composition	Néel temperature (lab-measured) [K]
Ho0.25Dy0.75 (onset of helical order)	167
Fe1.14Te (simultaneous structural transition from tetragonal)	65
LiCuVO4 (orthorhombically distorted inverse spinel)	2.3
Fe3BO6 (weak ferromagnet (canted))	508
PrNi2B2C	4.3
CuF2	69
Gd2CuO4 (T', Cu sublattice ordering, approximate)	285
ErCo2B2C (I4/mmm, LuNi2B2C type, approximate)	4
HoCu2Ge2	6.4
CsO3	6
FeOOH (lepidocrocite (γ))	65
MnO	117.9